Q: What Debye temperature has been measured for Be (Debye fit near T/theta = 0.3, calorimetric)?
A: 940 K.

Task: give the experimental result for GaSb (F-43m, zincblende, calorimetric, 100 K).
Answer: Debye temperature 288 K

Task: give the experimental result for Sr (from data between one third of the Debye temperature and the Debye temperature, resistivity).
Answer: Debye temperature 170 K

Task: give the experimental result for Ba (bcc, calorimetric, 0 K).
Answer: Debye temperature 110 K

Task: give the experimental result for MoC0.42 (β-Mo2C, hexagonal L3', carbon disordered, calorimetric).
Answer: Debye temperature 492 K

Task: give the experimental result for Au (fit to specific heat near half the Debye temperature, calorimetric).
Answer: Debye temperature 180 K

Q: What Debye temperature has been measured for CaF2 (Fm-3m, fluorite, low-temperature limit)?
A: 508 K.

Task: give the experimental result for Fe (from elastic constants at ordinary temperatures, elastic).
Answer: Debye temperature 484 K

Task: give the experimental result for Si (elastic, 0 K).
Answer: Debye temperature 649 K

Q: What Debye temperature has been measured for Cu (calorimetric)?
A: 331 K.

Task: give the experimental result for Th.
Answer: Debye temperature 168 K

Task: give the experimental result for NiSi (film, Bloch-Grüneisen fit with parallel resistor, resistivity).
Answer: Debye temperature 408 K

Q: What Debye temperature has been measured for Co3O4 (diffraction, 298 K)?
A: 525 K.

Task: give the experimental result for CdGa2S4 (effective value from heat capacity at the stated temperature, calorimetric, 80 K).
Answer: Debye temperature 373 K

Q: What Debye temperature has been measured for CaO (Fm-3m, rock salt, 0 K value, from low-temperature heat capacity, calorimetric)?
A: 605 K.

Task: give the experimental result for Na0.52WO3 (cubic, Hill average of single-crystal elastic constants, elastic, 521 K).
Answer: Debye temperature 604 K

Task: give the experimental result for PbS.
Answer: Debye temperature 194 K

Task: give the experimental result for Tm.
Answer: Debye temperature 200 K

Q: What Debye temperature has been measured for CaF2 (elastic)?
A: 500 K.

Q: What Debye temperature has been measured for Ba8Ni3Ge43 (calorimetric)?
A: 276 K.

Q: What Debye temperature has been measured for LiF (Fm-3m, rocksalt, zero-temperature value from experimental elastic constants, elastic)?
A: 734 K.

Q: What Debye temperature has been measured for InP (F-43m, zinc blende, diffraction, 298 K)?
A: 194 K.

Q: What Debye temperature has been measured for K (low-temperature limit, calorimetric)?
A: 91 K.

Q: What Debye temperature has been measured for Ti (from low-temperature T^3 heat capacity, calorimetric)?
A: 420 K.